Reported measurements

compound & method & Young's modulus [GPa] \\
\hline
Pb(NbO3)2 (ceramic, 298 K) & experiment & 29 \\
Ta (polycrystal, commercially pure) & experiment & 200 \\
(ZrO2)0.97(Y2O3)0.03 (ceramic, hot isostatically pressed, density 6.045 g/cm3) & experiment & 214 \\
Cr & experiment & 259 \\
SiC (ceramic, hot-pressed from beta powder with B4C and C additives, 298 K) & experiment & 384 \\
Se70Ge30 (amorphous, glass) & experiment & 15.7 \\
Al2O3 (density 3850 kg/m3, read from graph, 298 K) & experiment & 360 \\
Ti (fibre or wire, along its axis) & experiment & 115 \\
Fe88B12 (amorphous, at magnetic saturation) & experiment & 138 \\
Cu (polycrystal, oxygen-free grade C10100) & experiment & 117 \\
Ni (polycrystal, nanocrystalline electrodeposit, grain size 167 nm) & experiment & 209.7 \\
FeB (298 K) & experiment & 343 \\